By experiment, one obtains for Zr (atomisation enthalpy at 298.15 K, 298.15 K) a cohesive energy of 609 kJ/mol. By experiment, one obtains for Cs (Im-3m, bcc, enthalpy of formation of monatomic gas) a cohesive energy of 79 kJ/mol.